Values from experiment

In the laboratory, AgBr (for Ag) shows a Frenkel pair formation energy of 1.06 eV.

According to lab measurements, CaF2 (Fm-3m, fluorite, anion Frenkel pair, well below Tc, for F) has a Frenkel pair formation energy of 2.7 eV.